Values from experiment

[measured] InP (F-43m, zincblende, stress and transverse strain within {111} plane, from measured elastic constants, 300 K): Poisson's ratio = 0.369
[measured] NaF (polycrystal, cubic, isotropic average from single-crystal data, 293 K): Poisson's ratio = 0.24
[measured] Si (orthotropic component zx, z normal to wafer): Poisson's ratio = 0.28
[measured] Si ((100) face, in-plane ratio, from elastic compliances, along [100]): Poisson's ratio = 0.279
[measured] NaCl (polycrystal, hot forged): Poisson's ratio = 0.25
[measured] MgAl2O4 (isotropic aggregate average, 300 K): Poisson's ratio = 0.28
[measured] Ni (polycrystal, commercially pure Nickel 200, 298 K): Poisson's ratio = 0.31
[measured] SiC (ceramic, sintered): Poisson's ratio = 0.19
[measured] Pd (polycrystal, pure, cast, 291 K): Poisson's ratio = 0.393
[measured] SiO2 (β-quartz, Hill average from single-crystal constants, 1000 K): Poisson's ratio = 0.251
[measured] SiO2 (amorphous, 300 K): Poisson's ratio = 0.18
[measured] Si (Fd-3m, diamond): Poisson's ratio = 0.28